Reported measurements

Experiment gives MgSiO3 (enstatite, 298 K) a heat capacity of 19 cal/(mol K).
Experiment gives MnSe (287 K) a heat capacity of 12 cal/(mol K).